Experimental results

| composition | linear thermal expansion coefficient [10⁻⁶/K], experimental |
|---|---|
| LiNbO3 (in the basal plane, 400 K) | 17.5 |
| ZrW1.7Mo0.3O8 (cubic, macroscopic value of bulk sample, 298 to 973 K) | -5.76 |
| ZnO (P63mc, wurtzite, along c) | 2.92 |
| HfW2O8 (film, cubic, mean across alpha-beta transition, film on quartz, 298 to 873 K) | -9.33 |
| Na4Zr2Si3O12 (NaSICON, along a, 298 to 1263 K) | 0.39 |
| ScMgAlO4 (R-3m, along c) | 12.2 |
| ZrO2 (ceramic, tetragonal, yttria-stabilised (Y-TZP)) | 10 |
| Be (along c, 291 to 727 K) | 13.1 |
| KCl (6 K) | 0.009 |
| Be (commercial grade S-200F) | 11.4 |
| Mg2SiO4 (forsterite, Pbnm setting, along c, 296 to 1873 K) | 14.6 |
| Y (P63/mmc, hcp, 298 K) | 10.6 |
| MgO (ceramic, not stated whether mean up to T, 773 K) | 12.8 |
| Pr2CuO4 (mean value, 293 to 1073 K) | 10.2 |
| Ca (Fm-3m, α, fcc, 283 K) | 22.15 |
| Tl (P63/mmc, alpha, hcp, along c, 298 K) | 36.3 |